composition	bond length (experimental) [Å]
FeS (P4/nmm, powder, mackinawite, for Fe-S)	2.255
P3N3Br6 (Pnma, cyclic trimer, orthorhombic, average, molecular crystal, for P-Br)	2.18
CaB3O4(OH)3(H2O) (P21, colemanite, ferroelectric, water B, O9B-H96B, for O-H)	1.04
SmS (Fm-3m, NaCl type (B1), for Sm-S)	2.985